The band gap in CeRu4As12 amounts to about 0.1 eV.

Ru2Ge3 (high-temperature) exhibits a band gap of approximately 0.34 eV.